Measured properties

| formula | heat capacity [cal/(mol K)], experimental |
|---|---|
| Th(SO4)2 (273 to 373 K) | 41.2 |
| Fe (mean over 0-100 C, 273 to 373 K) | 6.13 |
| NbCl5 (298 K) | 35.4 |
| V (298 K) | 5.67 |
| Ag3PO4 (293 to 325 K) | 37.5 |